compound & method & unit cell \\
\hline
BN (F-43m, cubic, zinc blende, 298 K) & experiment & a = 3.616 Å \\
Ba2Zn2Fe12O22 (Y-type) & experiment & a = 5.88 Å, c = 43.56 Å \\
BaB2O4 (α) & experiment & a = 7.235 Å, c = 39.192 Å \\
Hg3S2Cl2 (β, indexed as primitive cubic) & experiment & a = 17.925 Å \\
PbSe (cubic, 298 K) & experiment & a = 6.12 Å \\
Mo4O11 (γ (orthorhombic)) & experiment & a = 24.49 Å, b = 5.457 Å, c = 6.752 Å \\
Gd3Ni13B2 (P6/mmm, 298 K) & experiment & a = 4.976 Å, c = 10.878 Å \\
NbOCl3 (tetragonal) & experiment & a = 10.87 Å, c = 3.96 Å \\
Li4GeS4 (orthorhombic) & experiment & b = 7.751 Å \\
Nb0.2Zr0.8 (β, arc-melted, quenched from above 1600 C) & experiment & a = 3.533 Å \\
Zr2Co (I4/mcm, CuAl2 type) & experiment & a = 6.363 Å, c = 5.469 Å \\
Sn3(OH)2OSO4 (orthorhombic) & experiment & c = 12.214 Å \\
In2Na5Te6 & experiment & a = 9.021 Å, b = 15.361 Å, c = 23.565 Å \\
SmF3 (P63/mcm, LaF3 type) & experiment & a = 6.952 Å, c = 7.122 Å \\
Zr2AlC (P63/mmc) & experiment & a = 3.32 Å, c = 14.56 Å \\
Bi3GaSb2O11 (cubic) & experiment & a = 9.49 Å \\
CuO (298 K) & experiment & a = 4.652 Å, b = 3.41 Å, c = 5.108 Å \\
H3Fe(CN)6 (trigonal) & experiment & a = 6.51 Å, c = 5.78 Å \\
TlDyTe2 (monoclinic) & experiment & a = 7.85 Å, b = 17.52 Å, c = 4.32 Å \\
Nd3Fe24.5Cr4.5 (Nd3(Fe,Ti)29 type) & experiment & a = 10.615 Å, b = 8.556 Å, c = 9.714 Å \\
Cu2GeS3 (high-temperature phase, 298 K) & experiment & a = 5.317 Å \\
NH4I3 & experiment & a = 10.819 Å, b = 6.64 Å, c = 9.662 Å \\
Fe2TiO5 (pseudobrookite) & experiment & a = 9.79 Å, b = 9.93 Å, c = 3.72 Å \\
KAlSi2O6 (leucite (tetragonal), 298 K) & experiment & a = 13.074 Å, c = 13.738 Å \\
Sb2Te2I(AlI4) (monoclinic) & experiment & a = 10.243 Å, b = 8.542 Å, c = 17.468 Å \\
Rb2ZnSn2S6 (monoclinic) & experiment & a = 6.873 Å, b = 13.456 Å, c = 7.285 Å \\
Rb0.75ZrS2 (powder) & experiment & a = 3.657 Å, c = 24.05 Å \\
KMg3AlSi3O10F2 (fluor-phlogopite 1M, 298 K) & experiment & a = 5.299 Å, b = 9.188 Å, c = 10.135 Å \\
Gd2O3 (B form, phase in directionally solidified NiO-Gd2O3 eutectic) & experiment & a = 14.07 Å, b = 3.57 Å, c = 8.73 Å \\
KRb2C60 (polycrystal) & experiment & a = 14.324 Å \\
Gd (P63/mmc, α (hcp, A3), 293 K) & experiment & a = 3.633 Å, c = 5.779 Å \\
GeSe (Fm-3m, NaCl type, 924 K) & experiment & a = 5.73 Å \\